Laboratory data

In the laboratory, Ga2S3 (298 K) shows a standard entropy of 34 cal/(mol K).
According to lab measurements, Te (α, 298 K) has a standard entropy of 11.88 cal/(mol K).
According to lab measurements, PbSO4(PbO) (298 K) has a standard entropy of 48.7 cal/(mol K).
In the laboratory, V2O5 (Pmmn, 298.15 K) shows a standard entropy of 31.3 cal/(mol K).
In the laboratory, LiAlSi2O6 (α spodumene, 298 K) shows a standard entropy of 30.9 cal/(mol K).
According to lab measurements, AgBr (298.15 K) has a standard entropy of 25.6 cal/(mol K).
According to lab measurements, CdCl2(H2O) (298 K) has a standard entropy of 40.8 cal/(mol K).
According to lab measurements, Gd (298.15 K) has a standard entropy of 15.77 cal/(mol K).
In the laboratory, Sb4O6 (I, orthorhombic, 298 K) shows a standard entropy of 58.8 cal/(mol K).
In the laboratory, BaSiO3 (298 K) shows a standard entropy of 26.2 cal/(mol K).
In the laboratory, KBrO3 shows a standard entropy of 35.7 cal/(mol K).
According to lab measurements, W2C (298 K) has a standard entropy of 19.5 cal/(mol K).
In the laboratory, MoCl5 (298 K) shows a standard entropy of 53 cal/(mol K).
In the laboratory, AgI (298 K) shows a standard entropy of 27.6 cal/(mol K).
According to lab measurements, TiO2 (nonstoichiometric compound, 298 K) has a standard entropy of 12 cal/(mol K).
According to lab measurements, ThS2 (slightly extrapolated from data at 53-279 K, 298 K) has a standard entropy of 23 cal/(mol K).
In the laboratory, GaSb (F-43m, zincblende, 298 K) shows a standard entropy of 18 cal/(mol K).
In the laboratory, P (red, V, 298 K) shows a standard entropy of 5.45 cal/(mol K).
In the laboratory, MgB12 (298 K) shows a standard entropy of 21.32 cal/(mol K).
In the laboratory, La (300 K) shows a standard entropy of 13.64 cal/(mol K).
According to lab measurements, S (α-orthorhombic, 298.16 K) has a standard entropy of 7.62 cal/(mol K).
According to lab measurements, OsO4 (monoclinic, yellow, 298 K) has a standard entropy of 32.7 cal/(mol K).
In the laboratory, Li3AlF6 (298 K) shows a standard entropy of 44.9 cal/(mol K).
In the laboratory, Na2SO4 (V, 298 K) shows a standard entropy of 35.73 cal/(mol K).
According to lab measurements, Ni (298 K) has a standard entropy of 7.14 cal/(mol K).
According to lab measurements, MgSiO3 (clinoenstatite, 298 K) has a standard entropy of 16.2 cal/(mol K).
According to lab measurements, KNO3 (Pnma, niter, 298.15 K) has a standard entropy of 31.81 cal/(mol K).
In the laboratory, CuBr (A, 298 K) shows a standard entropy of 22.96 cal/(mol K).
According to lab measurements, TaS2 (298 K) has a standard entropy of 18 cal/(mol K).
According to lab measurements, FeSi2.33 (α-lebeauite, 298 K) has a standard entropy of 16.6 cal/(mol K).
According to lab measurements, NbCl4 (298 K) has a standard entropy of 44 cal/(mol K).
According to lab measurements, FeTe2 (ε, 298 K) has a standard entropy of 23.94 cal/(mol K).